Reported measurements

When CdSe (film, hexagonal, CdCl2-treated sputtered polycrystalline film, from PL peak, photoluminescence) is measured, the band gap is 1.71 eV.
When CuGaSe2 (approximate) is measured, the band gap is 1.7 eV.